| compound | core-level binding energy [eV], measured |
|---|---|
| PbTe (3d5/2, for Te) | 572.3 |